Laboratory data

Q: What microindentation hardness has been measured for NbGe2?
A: 745 kgf/mm².

Q: What microindentation hardness has been measured for LaS (cubic)?
A: 677 kgf/mm².

Q: What microindentation hardness has been measured for WC (120 g load)?
A: 1800 kgf/mm².

Q: What microindentation hardness has been measured for CrP (orthorhombic)?
A: 632 kgf/mm².

Task: give the experimental result for Ni2Si (Pnma, δ, orthorhombic).
Answer: microindentation hardness 450 kgf/mm²

Task: give the experimental result for MoC (simple hexagonal, 100 g load).
Answer: microindentation hardness 1500 kgf/mm²

Task: give the experimental result for FeAs2 (löllingite, natural mineral, mean value).
Answer: microindentation hardness 671 kgf/mm²

Task: give the experimental result for Ni (film, electrodeposited from chloride bath at 60 C, periodically reversed current, 50 g load).
Answer: microindentation hardness 145 kgf/mm²

Q: What microindentation hardness has been measured for WC (50 g load, 293 K)?
A: 2080 kgf/mm².

Task: give the experimental result for AgCl.
Answer: microindentation hardness 9 kgf/mm²

Q: What microindentation hardness has been measured for YSi1.66 (load 40-50 g)?
A: 845 kgf/mm².

Q: What microindentation hardness has been measured for Fe2B?
A: 1340 kgf/mm².